[lab-measured] Ca3(VO4)2 (R3c, at 579.07 nm, II, trigonal, in the basal plane, 295 K): refractive index = 1.894
[lab-measured] Na2Ni(SO4)2(H2O)4 (at 589 nm, nickelblödite, middle principal value): refractive index = 1.518
[lab-measured] Mg2SiO4 (Pnma, at 1140 nm, forsterite, middle principal value): refractive index = 1.651
[lab-measured] Ba2NaNb5O15 (at 1064.2 nm, orthorhombic, least principal value, 298 K): refractive index = 2.17
[lab-measured] SiO2 (quartz, mean visible light, rounded): refractive index = 1.54
[lab-measured] FeO (at 589 nm, wuestite): refractive index = 2.32
[lab-measured] SiO2 (cristobalite, average index): refractive index = 1.48
[lab-measured] CdTe (F-43m, at 23350 nm, zincblende): refractive index = 2.58
[lab-measured] CaMgSi2O6 (C2/c, at 589 nm, diopside, synthetic, greatest principal value): refractive index = 1.694
[lab-measured] BaB2O4 (at 532 nm, β, along c): refractive index = 1.5549
[lab-measured] C (Fd-3m, diamond, average index): refractive index = 2.417
[lab-measured] KBr (at 589 nm, fcc): refractive index = 1.5594
[lab-measured] SrSO4 (at 589 nm, celestite, middle principal value): refractive index = 1.6232
[lab-measured] PCl5 (at 589 nm, tetragonal, middle principal value): refractive index = 1.674
[lab-measured] Ba0.67Sr0.33Nb2O6 (at 1064.2 nm, in the basal plane): refractive index = 2.252
[lab-measured] Sm(NO3)3(H2O)6 (at 589 nm, middle principal value): refractive index = 1.504